Laboratory data

When Fe74Pt6B20 (amorphous, total moment divided by Fe atoms, 4.2 K) is measured, the saturation moment per atom is 1.87 μB. When La0.85Ba0.15Fe0.08Mn0.92O3 (perovskite, maximum field 2 T, 10 K) is measured, the saturation moment per atom is 0.604 μB. When Zn0.95Ti0.05O (film, PLD film on r-sapphire) is measured, the saturation moment per atom is 0.013 μB. Researchers measured CrBr3 (hexagonal) and found that its saturation moment per atom is 0.75 μB. Researchers measured PrCo4B (P6/mmm, CeCo4B type, 4.2 K) and found that its saturation moment per atom is 0.85 μB. When Y3Fe5O12 (garnet, 2 K) is measured, the saturation moment per atom is 0.2508 μB. When Cr0.3Ni0.7Fe2O4 (from saturation magnetisation at 10 K, 10 K) is measured, the saturation moment per atom is 0.313 μB. Researchers measured Tb3Fe5O12 (garnet, spontaneous magnetisation at T, ferrimagnet, along [111], 80 K) and found that its saturation moment per atom is 0.3493 μB. Researchers measured Co0.874P0.126 (amorphous, per Co atom, extrapolated to 0 K, 0 K) and found that its saturation moment per atom is 0.883 μB. When PbFe12O19 (magnetoplumbite) is measured, the saturation moment per atom is 0.625 μB. Researchers measured FePd (P4/mmm, CuAu type, ordered state, 0 K) and found that its saturation moment per atom is 1.53 μB. Researchers measured La0.875Ba0.125Mn0.875Ti0.125O3 (printed per Mn atom, 4.2 K) and found that its saturation moment per atom is 0.508 μB. Researchers measured Fe (from saturation magnetisation at 0 K, 0 K) and found that its saturation moment per atom is 2.2 μB. When GdFe3H3.1 (extrapolated to infinite field from 21 kOe) is measured, the saturation moment per atom is 0.196 μB. Researchers measured Pr2Ni7 (probably not fully saturated) and found that its saturation moment per atom is 0.484 μB. Researchers measured CoFe2O4 (0 K) and found that its saturation moment per atom is 0.471 μB.